Experimental results

formula, source, magnetic order
CoF2 (4.2 K), experimental, antiferromagnetic